Values from experiment

formula, source, unit cell
"NaLi1.5Al7.5(BO3)3Si6O18(OH)3F (R3m, elbaite, value labelled ideal composition)", lab-measured, "a = 15.81 Å, c = 7.085 Å"
"B (P42/nnm, α-tetragonal)", lab-measured, "a = 8.75 Å, c = 5.06 Å"
"MgAl2O4 (Fd-3m, spinel, hydrothermal sample)", lab-measured, a = 8.074 Å
"NiFe2O4 (Fd-3m, inverse spinel)", lab-measured, a = 8.338 Å
Cd (hexagonal), lab-measured, "a = 3 Å, c = 5.6 Å"
"MgAl2O4 (Fd-3m, spinel)", lab-measured, a = 8.103 Å
CuGaInO4 (R-3m), lab-measured, "a = 3.354 Å, c = 24.81 Å"
"CdHg2 (I4/mmm, MoSi2 type)", lab-measured, "a = 3.966 Å, c = 8.607 Å"
Cu1.71Zn1.18Sn0.99S4 (tetragonal), lab-measured, "a = 5.43 Å, c = 10.822 Å"
PbTlAgAs2S5 (hatchite), lab-measured, "a = 9.37 Å, b = 7.84 Å, c = 8.06 Å"
"CdSe (F-43m, zincblende, 300 K)", lab-measured, a = 6.06 Å
"Gd10Mo2O21 (Fm-3m, powder, fluorite type, fcc)", lab-measured, a = 5.348 Å
La0.5Er1.5PbSi2S8 (trigonal), lab-measured, "a = 8.882 Å, c = 26.108 Å"
"ZrSiO4 (I41/amd, zircon)", lab-measured, "a = 6.603 Å, c = 5.981 Å"
"Na2Te (Fm-3m, antifluorite)", lab-measured, a = 7.314 Å
"Al2SiO5 (kyanite, triclinic)", lab-measured, "a = 7.1 Å, c = 5.57 Å"
Cu2SrGeSe4 (orthorhombic), lab-measured, "a = 10.807 Å, b = 10.735 Å, c = 6.541 Å"
FeZn13 (ζ), lab-measured, "a = 10.872 Å, b = 7.605 Å, c = 5.074 Å"
"PrCrO3 (perovskite, pseudocubic cell)", lab-measured, a = 3.89 Å
MgSO4(H2O)1 (kieserite), lab-measured, "a = 6.88 Å, b = 7.61 Å, c = 7.53 Å"
"MoC0.42 (β-Mo2C, hexagonal L3', carbon disordered)", lab-measured, "a = 2.995 Å, c = 4.73 Å"
"Ag51Gd14 (P6/m, powder, Ag51Gd14 type)", lab-measured, "a = 12.681 Å, c = 9.289 Å"
"YbNiB4 (YCrB4 type, 298 K)", lab-measured, a = 5.888 Å
CrSb2 (loellingite), lab-measured, c = 3.266 Å